The band gap in ZnYb2S4 amounts to 2.5 eV. How wide is the band gap in K2Ag2Sn2S6? It's around 2.43 eV.